Laboratory data

Experiment gives Fe (Debye fit to heat capacity where Cv is about half the Dulong-Petit value, calorimetric) a Debye temperature of 420 K.
Experiments find that Te has a Debye temperature of 143 K.
Experiments find that Pb (Fm-3m, fcc) has a Debye temperature of 95 K.
Experiments find that Pt0.72Fe0.28 (calorimetric) has a Debye temperature of 252 K.
Experiment gives Nb3Ge (crystalline, 0 K limit, calorimetric) a Debye temperature of 302 K.
Experiments find that La (Debye fit to heat capacity where Cv is about half the Dulong-Petit value, calorimetric) has a Debye temperature of 132 K.
Experiment gives Al70.4Pd21.2Mn8.4 (icosahedral quasicrystal, elastic) a Debye temperature of 475 K.
Experiments find that Au (298 K) has a Debye temperature of 178 K.
Experiments find that CoO (Fm-3m, rock salt, elastic, 300 K) has a Debye temperature of 524 K.
Experiments find that SiC (alpha, 300 K) has a Debye temperature of 1200 K.
Experiment gives MnS (Fm-3m, NaCl type, elastic) a Debye temperature of 419 K.
Experiment gives Ag (average over temperature range of specific-heat data, calorimetric) a Debye temperature of 215 K.
Experiment gives Yb (from low-temperature heat capacity, calorimetric) a Debye temperature of 120 K.
Experiments find that NaCl (Fm-3m, halite, from room-temperature elastic data, elastic, 298 K) has a Debye temperature of 306 K.
Experiments find that Kr (fcc, low-temperature value) has a Debye temperature of 73 K.
Experiments find that KI (from low-temperature T^3 heat capacity, calorimetric) has a Debye temperature of 131 K.
Experiment gives PbMo6Se8 a Debye temperature of 294 K.
Experiments find that Ag (calculated from elastic data, elastic) has a Debye temperature of 216 K.
Experiments find that Mn (bcc) has a Debye temperature of 450 K.
Experiment gives MgO (calorimetric) a Debye temperature of 740 K.
Experiment gives Ti0.2Ta0.8S2 (from T^3 term, counting one atom per mole, calorimetric) a Debye temperature of 165 K.
Experiments find that Cs (Im-3m, bcc) has a Debye temperature of 40 K.
Experiment gives Ba24Al12Ge88 (type-IX clathrate, diffraction) a Debye temperature of 339 K.
Experiments find that FeS2 (fit to heat capacity over a wide temperature range, pre-1926 data, calorimetric) has a Debye temperature of 645 K.